Reported measurements

W5Si3 (T1 tetragonal, 100 g load) | experimental | microindentation hardness 770 kgf/mm²